Experimental results

LaB6 ((100) face, effective work function, bulk B/La = 5.74, 1600 K) was studied experimentally, and its work function equals 2.71 eV.